| formula | electron mobility [cm²/(V s)], measured |
|---|---|
| ZnO (film, degenerate n-type, Al-doped, sputtered from target with 2.5 wt% Al, polycrystalline c-axis textured, 800 nm thick, Hall) | 24.2 |
| InP (2.6e+16 carriers per cm³, n-type, Si-doped, compensated, 297 K) | 3770 |
| Fe0.995Ir0.005Si2 (Cmce, polycrystal, 1.1e+20 carriers per cm³, β, n-type, sintered, about 95% dense, Hall, 300 K) | 0.21 |
| TiO2 (P42/mnm, rutile, along a, 298 K) | 0.2 |
| Ba7.77Al15.16Si31.07 (polycrystal, 9.7e+20 carriers per cm³, clathrate, n-type, Hall, 298 K) | 7.4 |
| Si (lightly doped, 300 K) | 1400 |
| Ba7.79Ga14.81Si31.40 (clathrate, n-type, degenerate, Hall, 298 K) | 10 |
| Si (1.3e+16 carriers per cm³, minority carriers, p-type Czochralski, compensated with B and P; carrier density is of holes) | 838 |
| In0.11Ga0.89N (film, 3e+16 carriers per cm³, in the basal plane, Hall, 300 K) | 268 |
| Mg2Si0.6Sn0.4 (1.8e+20 carriers per cm³, n-type, Sb-doped (y = 0.01), 298 K) | 49 |
| InAs (F-43m, 8e+15 carriers per cm³, zincblende, n-type, 77 K) | 75700 |
| GaAs (film, highest reported, LP-MOCVD grown, 40 K) | 335000 |
| Ga2O3 (C2/m, film, 2.5e+16 carriers per cm³, β, Si-doped, homoepitaxial MOVPE film on (010), 298 K) | 184 |
| HgSe (F-43m, zinc-blende, n-type, undoped, along [111], Hall, 300 K) | 17200 |
| ZnSe (film, 3.6e+14 carriers per cm³, n-type, MOCVD-grown, 77 K) | 6455 |
| SiC (4H) | 947 |
| In2O3 (film, 7e+20 carriers per cm³, Sn-doped, rf-sputtered at 550 C) | 38 |
| ZnTe (sphalerite, 298 K) | 340 |
| SiC (4H, n-type, donor density 1e17 cm-3, low field, drift, 298 K) | 450 |
| GaAs (F-43m, zincblende, intrinsic, 300 K) | 8600 |
| GaSb (300 K) | 3750 |
| Eu0.1Co4Sb12 (4.9e+20 carriers per cm³, filled skutterudite, nominal filling, 7.9% void occupancy found) | 6.4 |
| Ga2O3 (C2/m, film, β, Si-doped homoepitaxial film on (010), sheet density 2.4e14 cm-2, Hall) | 83 |
| CdTe (F-43m, zincblende, low carrier density, Hall, 300 K) | 1050 |